Laboratory data

composition & method & magnetic anisotropy constant [MJ/m³] \\
\hline
Y3Fe5O12 (K1, 293 K) & experiment & -0.0007 \\